| composition | static permittivity, measured |
|---|---|
| BN (in the basal plane) | 5.12 |
| KBr | 4.91 |
| RbCl (Fm-3m, NaCl structure, 298 K) | 4.91 |
| S (polycrystal, freshly cast, static) | 4.22 |
| BeO (ceramic, microwave substrate ceramic) | 6.3 |
| KH2PO4 (in the basal plane) | 44 |
| Li2SO4(H2O) (monoclinic, point group 2, constant stress, along X (11)) | 5.6 |
| Sr2LaSbO6 (cubic, at 1 MHz) | 13.6 |
| Pb0.8Bi0.2ZrO3 (ceramic) | 610 |
| SbCl3 (293 K) | 5.34 |
| Mg2Al4Si5O18 (Cccm, cordierite, at microwave frequency) | 6.19 |
| PbHfO3 (400 K) | 185 |
| Bi0.62Pb0.38Mg0.31Ti0.69O3 (ceramic, perovskite, at 1 kHz, sintered at 975 °C, less dense, 298 K) | 480 |
| Mg1.92Cu0.08SiO4 (ceramic, microwave frequency) | 6.35 |
| LiTaO3 (in the basal plane, 300 K) | 41.4 |
| Al2O3 (R-3c, ceramic, α, at 1 MHz, 99.9% pure, grain size 1-6 um, 298 K) | 9.8 |
| ZrO2 (approximate, 298 K) | 18 |
| SiO2 (amorphous, fused silica, at 1 MHz, typical value, 298 K) | 3.8 |
| Ag2Mo2O7 (ceramic, microwave, sintered at 460 C) | 13.3 |
| SiO2 (amorphous, fused silica, at 60 Hz, 293 K) | 4 |
| CsBr (at 1 MHz, 298 K) | 6.51 |
| ZnS (hexagonal 6mm, constant stress (free), along c) | 8.7 |
| InP (cubic, -43m) | 12.6 |
| Al(OH)3 (cliachite) | 8.4 |
| CaMg(CO3)2 (R-3, dolomite, electromagnetic well-logging value) | 6.8 |
| ((K0.5Na0.5)0.95Li0.05Nb0.93Sb0.07O3)0.99(CaZrO3)0.01 (ceramic, 001-textured, F001 87%) | 2032 |
| BeO (ceramic, at 9368 MHz, 99.25% BeO, about 95% dense, 673 K) | 6.94 |
| Sm0.5Na0.5TiO3 (ceramic, at 10 GHz) | 80 |
| Al2O3 (corundum, frequency printed as 10^10-10^13 Hz, along c, 298 K) | 11.5 |
| CaF2 (as-cleaved, frequency independent 10^2 to 10^7 Hz, 303 K) | 6.8 |
| YbPO4 (ceramic, microwave frequency) | 8.7 |
| Ca4.85Zn0.15Ta2TiO12 (ceramic, complex perovskite, at microwave frequency (about 4 GHz)) | 37 |